Values from experiment

Researchers measured Fe3(PO4)2(H2O)4 (ludlamite) and found that its unit cell is a = 10.48 Å, b = 4.63 Å.

Researchers measured BiFeO3 (R3c, powder, rhombohedral perovskite, calcined at 860 C, multiphase sample) and found that its unit cell is a = 5.57 Å, c = 13.86 Å.

When Nd2O3 (P-3m1, La2O3 type) is measured, the unit cell is a = 3.82 Å, c = 5.98 Å.

When Y47O38F65 (fluorite-derived ordered superstructure, long-period superstructure repeat, ideal composition of assigned stacking) is measured, the unit cell is c = 260 Å.

When Gd2O3 (monoclinic, precipitate in Ti alloy) is measured, the unit cell is a = 14.09 Å, b = 3.57 Å, c = 8.76 Å.

When Nb44Mn30Al12C14 (Fd-3m, eta (filled Ti2Ni type)) is measured, the unit cell is a = 11.65 Å.

Researchers measured Fe4Al13 and found that its unit cell is a = 15.49 Å, b = 8.08 Å, c = 12.48 Å.

Researchers measured OsSb2 (loellingite) and found that its unit cell is a = 5.94 Å.

Researchers measured Sr2Fe2O5 (powder, brownmillerite-like, Icmm) and found that its unit cell is a = 5.67 Å, b = 15.58 Å, c = 5.53 Å.

Researchers measured SmRh (Pm-3m, CsCl type) and found that its unit cell is a = 3.46 Å.

Researchers measured N (hexagonal) and found that its unit cell is a = 4.04 Å, c = 6.67 Å.

Researchers measured CuFeSe2 (Pm-3m, eskebornite, pseudocubic cell, possibly tetragonal) and found that its unit cell is a = 5.53 Å.

When MgCaSiO4 (orthorhombic) is measured, the unit cell is a = 4.83 Å, b = 11.1 Å, c = 6.38 Å.

Researchers measured AlN (film, epitaxial on Si, after heating) and found that its unit cell is a = 3.12 Å.

Researchers measured Ag2Te (silver telluride II, cubic, Z=4) and found that its unit cell is a = 6.58 Å.

Researchers measured ThC (Fm-3m, NaCl type) and found that its unit cell is a = 5.34 Å.

When FeSi2 (α) is measured, the unit cell is a = 2.69 Å, c = 5.13 Å.

Researchers measured ZrO2 (P42/nmc, tetragonal, undoped, 1523 K) and found that its unit cell is c = 5.27 Å.

Researchers measured Al2.25Si0.75O4.875 (mullite (3:2)) and found that its unit cell is a = 7.54 Å, b = 7.67 Å.

Researchers measured MoAl5 (P63, WAl5 type) and found that its unit cell is a = 4.98 Å, c = 8.96 Å.

Researchers measured KCaSi4O9(OH)(H2O)3 (shlykovite) and found that its unit cell is a = 6.49 Å, b = 7 Å, c = 26.71 Å.

When HgSb4S8 (livingstonite, triclinic cell) is measured, the unit cell is a = 7.67 Å, b = 10.84 Å, c = 4 Å.

Researchers measured WTe2 (orthorhombic) and found that its unit cell is a = 3.49 Å, b = 6.28 Å, c = 14.07 Å.

When Al6C3N2 (15R) is measured, the unit cell is a = 3.25 Å, c = 40.03 Å.

When Pb16Sb18S43 is measured, the unit cell is a = 45.4 Å, b = 8.29 Å, c = 21.3 Å.

When TiTc (Pm-3m, CsCl type, annealed at 700 °C) is measured, the unit cell is a = 3.11 Å.

Researchers measured SnNPr3 (Pm-3m, cubic antiperovskite) and found that its unit cell is a = 4.98 Å.

Researchers measured CeOs4P12 (Im-3, filled skutterudite, LaFe4P12 type) and found that its unit cell is a = 8.06 Å.

When BaCuNd2O5 (P4/mbm) is measured, the unit cell is a = 6.7 Å, c = 5.82 Å.

When Ba7Ga4As9 (orthorhombic) is measured, the unit cell is a = 10.18 Å, b = 16.99 Å, c = 6.8 Å.

Researchers measured YB66 (cubic) and found that its unit cell is a = 23.34 Å.

When Be2B (Fm-3m, CaF2 type) is measured, the unit cell is a = 4.67 Å.